Values from experiment

compound	Curie-Weiss temperature (measured) [K]
LiMnCrF6 (LiMnGaF6 type, trigonal, 90 to 473 K)	-8
TbNiSn (Pnma, TiNiSi type)	6
Gd (P63/mmc, hcp, paramagnetic Curie point)	302
ZnCu3(OH)6Cl2 (herbertsmithite, approximate value)	-300
CeGa2 (AlB2 type, along c)	-107
DyNi2B2C (along c)	-82
ZnMnO3 (R-3, ilmenite)	6
Ti0.99Mn0.01 (as-cast dilute alloy, Curie-Weiss fit with constant background term)	-2.2
MnGa2O4 (Fd-3m, cubic)	-154
Gd3Ni	60
LaSrFe0.8Ni0.2O4 (powder, K2NiF4 type, Curie-Weiss fit above 300 K)	-1350
Co0.995Ni0.005Sb3 (polycrystal, undoped CoSb3 susceptibility subtracted)	-15.99
CeAl2Ga2	-18
Co (fit over 1443-1514 K)	1404
Ni (paramagnetic Curie point)	650
Cr2S3 (R-3, rhombohedral, from paramagnetic range above 300 K)	-585
Gd	302.5
Ba4Ir3O10 (monoclinic, along b, 100 to 350 K)	-390
MnAl2O4 (Fd-3m, spinel)	-150
OsF6	-66
TbCu4Al8 (I4/mmm, ThMn12 type)	-14
HgCr2S4 (Fd-3m, spinel)	142
TmN	-18
NiCl2 (fit to data above 0 C)	77.6